Measurements on Zr (polycrystal, β, for C, 1173 to 1533 K) yield a diffusion prefactor D0 of 0.0048 cm²/s.

Measurements on Be (polycrystal, for Se, 1373 to 1483 K) yield a diffusion prefactor D0 of 3.2 cm²/s.

Measurements on Ni (low concentration, for Co) yield a diffusion prefactor D0 of 1.46 cm²/s.

Measurements on Ti (β, for O, 1173 to 1673 K) yield a diffusion prefactor D0 of 0.45 cm²/s.